NiCr2O4 (cubic, 298 K) | measured | formation enthalpy -1380 kJ/mol